BaS4(H2O) (central bond of S4 chain, for S-S) by measurement -> bond length 2.07 Å
SrCO3 (strontianite, mean over CO3 group, for C-O) by measurement -> bond length 1.285 Å
YB2C (tetragonal, for Y-B) by measurement -> bond length 2.73 Å
Tm (for Tm-Tm) by measurement -> bond length 3.447 Å